According to lab measurements, SOF2 has a unit cell of a = 5.247 Å, b = 7.049 Å, c = 14.493 Å.

According to lab measurements, Cr0.5Co0.5Ge4 (powder, pseudo-tetragonal, β-NiHg4-related, synthesized at 6 GPa, quenched, 298 K) has a unit cell of a = 11.117 Å, b = 10.932 Å, c = 5.559 Å.

According to lab measurements, MnS2 (Pa-3, hauerite) has a unit cell of a = 6.104 Å.

In the laboratory, TaS2 (γ, CdCl2 type) shows a unit cell of a = 3.32 Å.